Measured properties

Na2UF6 (δ, hexagonal) by measurement -> unit cell a = 6.11 Å, c = 7.25 Å